Measured properties

When VC (Fm-3m, NaCl type, theoretical (X-ray) density) is measured, the density is 5.8 g/cm³.
When HAl(UO2)4(PO4)4(H2O)40 (uranospathite) is measured, the density is 2.5 g/cm³.
Researchers measured Eu2Ge2Se5 (powder, monoclinic) and found that its density is 6 g/cm³.
When Ga3Ho (P63/mmc, δ, β-PuAl3 type) is measured, the density is 8.3 g/cm³.
When (NH4)2SiF6 (Fm-3m, cryptohalite, calculated from measured cell) is measured, the density is 2 g/cm³.
When BeO (bromellite) is measured, the density is 3 g/cm³.
Researchers measured In2Te3 (cubic, 298 K) and found that its density is 5.8 g/cm³.
Researchers measured CaCl2(H2O)6 (trigonal, 290 K) and found that its density is 1.7 g/cm³.
When Al4C3 (rhombohedral) is measured, the density is 3 g/cm³.
Researchers measured La3SnFe0.61Se7 (hexagonal, calculated from X-ray cell) and found that its density is 6 g/cm³.
When UAl2Cu (I4/mmm, TiAl3 type) is measured, the density is 8.8 g/cm³.
When NiO (bunsenite, X-ray density) is measured, the density is 6.8 g/cm³.
When MnO2 (P42/mnm, pyrolusite) is measured, the density is 5 g/cm³.
When Mg3Al2Si3O12 (pyrope, 298 K) is measured, the density is 3.6 g/cm³.
Researchers measured As2O3 (claudetite) and found that its density is 4.2 g/cm³.
When Zn (listed as specific gravity) is measured, the density is 7.1 g/cm³.
When Pr2O2SO4 (orthorhombic) is measured, the density is 5.9 g/cm³.
When NaCaAlF6(H2O) (pachnolite) is measured, the density is 3 g/cm³.
When S (β, monoclinic, 293 K) is measured, the density is 2 g/cm³.
When Ga (Cmce, alpha (A11)) is measured, the density is 5.9 g/cm³.
When Zn2Fe(PO4)2(H2O)4 (phosphophyllite) is measured, the density is 3.1 g/cm³.
When Mg3N2 is measured, the density is 2.7 g/cm³.
Researchers measured InAs2S3Se (calculated from X-ray cell) and found that its density is 4.9 g/cm³.
Researchers measured NH4Cl (solid, 298 K) and found that its density is 1.5 g/cm³.
When HAl(UO2)4(PO4)4(H2O)40 (P42/n, uranospathite) is measured, the density is 2.5 g/cm³.
When InAs (F-43m, zincblende, solid at melting point, 1215 K) is measured, the density is 5.5 g/cm³.
When K4Th(SO4)4(H2O)2 (P-1) is measured, the density is 3.3 g/cm³.
Researchers measured Ag1.55Cu0.45S (jalpaite (form III, tetragonal), 298 K) and found that its density is 6.8 g/cm³.
Researchers measured (NH4)3H(SO4)2 (letovicite, triclinic, calculated from X-ray cell) and found that its density is 1.8 g/cm³.
When Mn3Al2(SiO4)3 (Ia-3d, garnet, approximate, natural mineral) is measured, the density is 4.2 g/cm³.
Researchers measured CaAl2SiO6 (C2/c, CaTs pyroxene, monoclinic) and found that its density is 3.4 g/cm³.
When (NH4)2Sb2(SO4)4 (277 K) is measured, the density is 3.1 g/cm³.